| formula | unit cell, experimental |
|---|---|
| SrRuO3 (GdFeO3-type orthorhombic perovskite, 300 K) | a = 5.567 Å, b = 5.53 Å, c = 7.845 Å |
| Mg3Si2O5(OH)4 (clinochrysotile) | a = 5.34 Å, b = 9.2 Å, c = 14.65 Å |
| Na2ZnB3P2O11(OH)(H2O)0.67 (hexagonal) | a = 11.936 Å, c = 12.363 Å |
| Pb5Sb8S17 (plagionite) | a = 13.486 Å, b = 11.866 Å, c = 19.983 Å |
| MgSO4(H2O)6 (hexahydrite) | a = 10.11 Å, b = 7.212 Å, c = 24.41 Å |
| Sn0.58Co4Sb12 (Im-3, filled skutterudite) | a = 9.083 Å |
| PtTe (R-3m, ZrCl type, monoclinic structure described in idealised rhombohedral symmetry, hexagonal axes) | a = 3.963 Å, c = 19.983 Å |
| Th2N2Bi (I4/mmm, (Na,Bi)2O2Cl type) | a = 4.075 Å, c = 13.62 Å |
| LaAlO3 (listed as cubic cell) | a = 3.792 Å |
| Na3CaPSiO7 (clinophosinaite, natural, Koashva specimen) | a = 7.303 Å, b = 12.201 Å, c = 14.715 Å |
| Cd(OH)Cl (P63mc, Cd(OH)Cl type (C27)) | a = 3.66 Å |
| Sm(OH)MoO4 (monoclinic, hydrothermally grown) | a = 5.33 Å, b = 12.54 Å, c = 6.81 Å |
| Ba0.85Sr0.15Ti0.85Zr0.15O3 (ceramic, tetragonal perovskite, coexisting with cubic phase, 298 K) | a = 4.017 Å, c = 4.026 Å |
| Sr2GaMnO5 (brownmillerite, Icmm setting) | a = 5.503 Å, b = 16.234 Å, c = 5.372 Å |
| Pb2Te3O8 (orthorhombic, axis setting with b = 714, c = 1937 pm) | a = 18.83 Å |
| Br2 (orthorhombic) | a = 6.68 Å |
| TaSe2 (P-6m2, 4Ha) | c = 25.399 Å |
| Ba0.985La0.01TiO3 (P4mm, powder, tetragonal perovskite) | a = 3.999 Å, c = 4.021 Å |
| FeBr2 (P-3m1, C6) | a = 3.748 Å |
| Ba(B(OH)4)2(H2O) (powder, P21/c setting) | a = 5.941 Å, b = 8.553 Å, c = 15.071 Å |
| PrTl (Pm-3m, CsCl type) | a = 3.86 Å |
| K2Hg3Ge2S8 (α, orthorhombic) | b = 9.618 Å |
| ThPtAl (P-62m, Fe2P type, along c) | c = 4.154 Å |
| Ca2Dy8(SiO4)6O2 (P63/m, apatite) | a = 9.37 Å, c = 6.81 Å |